Measured properties

formula	Vickers hardness (experimental) [kgf/mm²]
AgBi3S5 (C2/m, pavonite, 50 g load)	188
NbC	2470
Al5Fe2 (orthorhombic, 0.25 N load)	1100
MgZn (293 K)	246